Experiment gives Ni0.76Fe0.24 (76% Ni-24% Fe) a Curie temperature of 862 K.
Experiment gives TbFe0.8Mn1.2 (Fd-3m, powder, C15 (MgCu2 type)) a Curie temperature of 261 K.
Experiments find that CuFe2O4 (Fd-3m, spinel) has a Curie temperature of 758 K.
Experiment gives La4Ba2Cu2O10 (422-phase, tetragonal, approximate) a Curie temperature of 5 K.
Experiments find that La0.45Ce0.3Ca0.25MnO3 has a Curie temperature of 150 K.
Experiments find that Nd0.5Pb0.5MnO3 (perovskite) has a Curie temperature of 184 K.
Experiment gives EuPt2 a Curie temperature of 105 K.
Experiment gives FePd2Pt (approximate) a Curie temperature of 360 K.
Experiment gives LiNi0.5Mn1.5O4 a Curie temperature of 130 K.
Experiments find that NpB2 (approximate, rounded value) has a Curie temperature of 100 K.
Experiment gives La0.60Ba0.40MnO3 (perovskite, at 0.05 T) a Curie temperature of 338 K.
Experiment gives Tb (transition from antiferromagnetic phase) a Curie temperature of 221 K.
Experiment gives Pr0.6Dy0.4Al2 (in 19 kOe field) a Curie temperature of 56 K.
Experiments find that Gd1.39Y1.62Pb0.03Fe4.13Mn0.64Ga0.20O12 (film, (110) epitaxial garnet film) has a Curie temperature of 463 K.
Experiment gives UB2C (R-3m, β, ThB2C type) a Curie temperature of 74.5 K.
Experiment gives CdCr2Se4 a Curie temperature of 129.5 K.
Experiment gives MgFe2O4 (Fd-3m, spinel, partly inverse, about 10% Mg tetrahedral) a Curie temperature of 713 K.
Experiments find that CePd0.08Ni0.92 (magnetic transition, inhomogeneous Ce environments) has a Curie temperature of 1.8 K.
Experiments find that CePdSb (P63/mmc, CaIn2 type, approximate) has a Curie temperature of 17 K.
Experiment gives Fe5C2 (χ (Hägg carbide), monoclinic) a Curie temperature of 520 K.
Experiment gives Co (approximate value) a Curie temperature of 1390 K.
Experiments find that Tb0.914Y0.086 has a Curie temperature of 168 K.
Experiment gives Mg1.2Fe1.6Ti0.2O4 (Fd-3m, polycrystal, spinel, slowly cooled) a Curie temperature of 530 K.
Experiment gives Tb0.85Y0.15 (antiferro-ferromagnetic transition on warming, large hysteresis, zero-pressure intercept) a Curie temperature of 160 K.